Values from experiment

| formula | defect level below the conduction band [meV], measured |
|---|---|
| GaAs (donor, As site, for Se) | 5.789 |
| SiC (4H, donor, cubic site (assignment uncertain), for S) | 410 |
| Ge (donor, one of several oxygen levels, for O) | 200 |
| SiC (P63mc, 6H, donor, hexagonal-like site, for N) | 85 |
| GaAs (donor, As site, low temperature, for Se) | 5.789 |
| ZnO (shallow donor, isolated hydrogen or hydrogen-native defect complex, for H) | 37 |
| Si (for N) | 45 |
| GaN (donor, from zero-field 1s-2p transition energy taken as 3/4 of binding energy, for Si) | 29 |
| ZnO (donor, for Ga) | 54.6 |
| ZnSe (shallow donor, Se site, 1s ground state, for Cl) | 26.9 |
| Si (donor, valley-orbit split 1s(T2) state, not ground state, for As) | 32.6 |
| Ge (donor, neutral, ground state, for Sb) | 10.19 |
| Si (donor, valley-orbit split 1s(E) state, not ground state, for Sb) | 30.6 |
| GaN (film, donor, from 1s-2p transition extrapolated to zero field, for Si) | 30.4 |
| SiC (F-43m, 3C, donor, 1s(A1) ground state, for N) | 54.2 |
| GaAs (donor, Ga site, for Ge) | 5.908 |
| SiC (6H, donor, hexagonal site, for N, 300 K) | 97 |
| TiO2 (P42/mnm, polycrystal, rutile, shallow donor, for O vacancy) | 190 |
| InSb (donor, Sb site, for Te) | 0.6 |
| In0.32Ga0.68P (film, donor, DX center binding energy, approximate, from temperature dependence of series resistance, for S) | 135 |
| ZnSe (F-43m, zincblende, donor, Se site, 1s ground state, for F) | 29.3 |
| SiC (F-43m, 3C, donor, neutral, for N) | 54 |
| SiC (P63mc, 4H, donor, hexagonal site, N_D 1.5e17 cm-3, for N) | 51 |
| Si (double donor, 0/+, isolated tetrahedral, 1s(A1) ground state, for Se) | 306.63 |
| GaP (donor, P site, optical, for S) | 110.5 |
| Si (donor, substitutional, for Bi) | 69 |
| GaAs (shallow donor, for Si) | 5.84 |
| Ga2O3 (β, donor, activation energy, for Sn) | 10 |
| Ge (for P) | 12.76 |
| Si (donor, ground state, for As) | 53.7 |
| Si (shallow donor, substitutional, bulk silicon, for P) | 44 |
| CdTe (donor, interstitial, for Li) | 13.9 |